Experimental results

Q: What unit cell has been measured for Rb2PtF6 (powder, hexagonal)?
A: a = 5.96 Å, c = 4.83 Å.

Q: What unit cell has been measured for LiNbO3 (hexagonal cell)?
A: a = 5.148 Å, c = 13.863 Å.